Values from experiment

Experiment gives LaFe12B6 (18g site, read from figure, for Fe, 298 K) a quadrupole splitting of 0.67 mm/s. Experiments find that BaSn2O(OH)4 (for Sn) has a quadrupole splitting of 1.86 mm/s. Experiments find that (NH4)2TeO3 (at liquid nitrogen temperature, for Te) has a quadrupole splitting of 6.8 mm/s. Experiment gives FeSiO3 (Pbca, orthoferrosilite, M2 site, for Fe, 298 K) a quadrupole splitting of 1.906 mm/s. Experiments find that FeS2 (Pnnm, marcasite, for Fe, 300 K) has a quadrupole splitting of 0.51 mm/s. Experiment gives FeSn (for Fe, 395 K) a quadrupole splitting of 0.54 mm/s. Experiments find that Fe3(P2O7)2 (powder, Fe3+ site, for Fe, 295 K) has a quadrupole splitting of 0.67 mm/s. Experiments find that FeTi2O5 (pseudobrookite, approximate, Fe2+, for Fe, 298 K) has a quadrupole splitting of 2.16 mm/s. Experiment gives FeF2 (low temperature, for Fe) a quadrupole splitting of 2.9 mm/s. Experiment gives LaFe4Sb12 (Im-3, filled skutterudite, for Fe) a quadrupole splitting of 0.374 mm/s. Experiments find that Li0.5Cr1.25Fe1.25O4 (ceramic, spinel, tetrahedral A site, magnetic sextet, for Fe, 77 K) has a quadrupole splitting of 0.02 mm/s. Experiment gives Cs2(AuCl2)(AuBr4) (powder, Au(III) site, for Au, 16 K) a quadrupole splitting of 1.08 mm/s. Experiment gives Ba7CuFe6F34 (C2/m, site 2 (4i), for Fe, 77 K) a quadrupole splitting of 0.37 mm/s. Experiment gives Pr2Fe14B (4e site, for Fe, 298 K) a quadrupole splitting of 0.24 mm/s. Experiments find that MnF2 (P42/mnm, rutile, about 1% Fe2+ dopant on Mn site, antiferromagnetic phase, for Fe, 4.2 K) has a quadrupole splitting of 2.8 mm/s. Experiment gives K3Na(FeO4)2 (P-3m1, powder, glaserite type, for Fe, 298 K) a quadrupole splitting of 0.21 mm/s.